Experimental results

formula & method & cohesive energy [kJ/mol] \\
\hline
La (standard atomisation enthalpy) & experiment & 427 \\
Ga (enthalpy of atomisation at 298 K, not 0 K, 298 K) & experiment & 271.96 \\
Be (atomisation enthalpy at 298.15 K, 298 K) & experiment & 324.3 \\
Cu (heat of sublimation) & experiment & 336 \\
Tc (hexagonal, standard enthalpy of atomization at 298 K, 298 K) & experiment & 695 \\
Ra (0 K) & experiment & 159 \\
Tm (enthalpy of atomization at room temperature, 298 K) & experiment & 232 \\
Si (standard enthalpy of atomisation) & experiment & 454 \\
FeTe & experiment & 650 \\
Ir (enthalpy of atomisation at 298.15 K, 298.15 K) & experiment & 665.3 \\
Yb (standard enthalpy of atomisation) & experiment & 156 \\
W (Im-3m, bcc, standard enthalpy of atomisation) & experiment & 836.8 \\
BP & experiment & 984 \\
Zn (standard enthalpy of atomisation at 298 K, 298 K) & experiment & 130.73 \\
Zr (heat of sublimation at 25 C, 298 K) & experiment & 612.1 \\
Ru (sublimation enthalpy at 298.15 K, 298 K) & experiment & 650 \\